Measured properties

Ni0.776Fe0.224 by measurement -> resistivity 16 μΩ cm